Values from experiment

Researchers measured TiO2 (P42/mnm, rutile) and found that its Vickers hardness is 942 kgf/mm².

When Pt0.909Rh0.091 (annealed) is measured, the Vickers hardness is 60 kgf/mm².

When WC (HV10) is measured, the Vickers hardness is 1800 kgf/mm².

Researchers measured TiC (face-centred cubic) and found that its Vickers hardness is 2900 kgf/mm².